Bandgap
- Ag2BaGeS4: 2.12 eV
- BaCuTeF: 2.3 eV